Experiments find that Pa has a density of 15 g/cm³. Experiment gives Ho (298 K) a density of 8.8 g/cm³. Experiments find that ZrO2 (monoclinic, listed as specific gravity) has a density of 5.7 g/cm³. Experiments find that W3Ru2 (approximate) has a density of 17 g/cm³.